Laboratory data

According to lab measurements, RuSb2 (loellingite, two of the six metal-anion bonds, for Ru-Sb, 298 K) has a bond length of 2.628 Å.

In the laboratory, PbO (P4/nmm, litharge (α, tetragonal), for Pb-O) shows a bond length of 2.32 Å.

According to lab measurements, AlB2 (P6/mmm, AlB2 type, hP3, for Al-B) has a bond length of 2.38 Å.

In the laboratory, ZrSe2 (CdX2 type (layered), for Zr-Se) shows a bond length of 2.66 Å.

In the laboratory, Co2Si2O6 (Pbca, orthopyroxene, mean of 6, M2 site, for Co-O) shows a bond length of 2.182 Å.

According to lab measurements, AgI (four-coordinated (tetrahedral) form, for Ag-I) has a bond length of 2.81 Å.

In the laboratory, CaMoO4 (I41/a, powder, scheelite, shorter of two Ca-O distances, for Ca-O, 298 K) shows a bond length of 2.45 Å.

In the laboratory, Sb (rhombohedral, shorter of two distances, stated as at the melting point, for Sb-Sb) shows a bond length of 2.91 Å.

According to lab measurements, Cd2(PO4)F (mean over PO4 tetrahedra, for P-O) has a bond length of 1.537 Å.

In the laboratory, Ti2Nb6Cl14O4 (mean, apical Cl bridging two clusters, for Nb-Cl) shows a bond length of 2.595 Å.

According to lab measurements, Rb2MnCl4 (I4/mmm, K2NiF4 type, shorter of two Mn-Cl distances, for Mn-Cl) has a bond length of 2.5 Å.

In the laboratory, SiC (for Si-C) shows a bond length of 1.9 Å.